{"formula": "PbTiO3 (perovskite, approximate value)", "source": "experimental", "static permittivity": 200}
{"formula": "Zn0.3Co0.7TiO3 (R-3, ceramic, ilmenite, microwave, approximate, sintered at 1150 C for 4 h)", "source": "experimental", "static permittivity": 23}
{"formula": "S (amorphous, static (infinite wavelength))", "source": "experimental", "static permittivity": 3.98}
{"formula": "MnWO4 (tensor component 22, at 5-500 kHz, along b, 298 K)", "source": "experimental", "static permittivity": 14.3}
{"formula": "BaF2 (temperature doubtful, printed as about 20 K)", "source": "experimental", "static permittivity": 7.34}
{"formula": "Bi2Ti2O7", "source": "experimental", "static permittivity": 104}
{"formula": "CaSiTiO5 (sphene (titanite))", "source": "experimental", "static permittivity": 45}
{"formula": "SbBr3 (P212121, at 375 MHz)", "source": "experimental", "static permittivity": 5.1}
{"formula": "SiC (P63mc, 4H, approximate value)", "source": "experimental", "static permittivity": 10}
{"formula": "Na0.5K0.5NbO3 (eps11, constant stress, poled)", "source": "experimental", "static permittivity": 600}
{"formula": "LiF (at 100 Hz-10 GHz, 298 K)", "source": "experimental", "static permittivity": 9}
{"formula": "Ba2NaNb5O15 (constant strain, along b)", "source": "experimental", "static permittivity": 227}
{"formula": "Pb(Sc0.275Ta0.275Ti0.45)O3 (perovskite, 33 component, constant stress, morphotropic phase boundary composition)", "source": "experimental", "static permittivity": 2200}
{"formula": "SrLa4Ti5O17 (ceramic, orthorhombic, at microwave frequency)", "source": "experimental", "static permittivity": 60.8}
{"formula": "Cr2O3 (at 1 kHz, along c, 298.5 K)", "source": "experimental", "static permittivity": 11.9}
{"formula": "Mg0.7Zn0.3TiO3 (ceramic, microwave, sintered at 1200 C)", "source": "experimental", "static permittivity": 19.8}